E_g(Cs4GeP4Se12) = 2.0 eV.

SmFe4P12 is a metal (E_g = 0 eV).

For Cd3P2, E_g = 0.55 eV.

What is the band gap of P (black)? It is 0.3 eV.

Mo8P5 is a metal (E_g = 0 eV).

The band gap of NbPRh is 0 eV, as it is metallic.